TiO2 (film, at 450 nm, substrate at 250 C) was studied experimentally, and its refractive index equals 2.48.

CaNdAl3O7 (at 589 nm, melilite, in the basal plane) was studied experimentally, and its refractive index equals 1.757.